Ge (in transparent region) | measured | refractive index 4.1
Pb(UO2)(SiO4)(H2O) (P21/c, at 589 nm, kasolite, least principal value) | measured | refractive index 1.9
Na3NO3SO4(H2O) (at 589 nm, darapskite, middle principal value) | measured | refractive index 1.481
SiO2 (at 405 nm, quartz) | measured | refractive index 1.5571
ZnSe (at 10600 nm, cubic) | measured | refractive index 2.39
MgF2 (film, at 550 nm, evaporated film) | measured | refractive index 1.38
BN (at 540-3540 GHz, in the basal plane) | measured | refractive index 2.16
SiC (F-43m, β (zincblende)) | measured | refractive index 2.64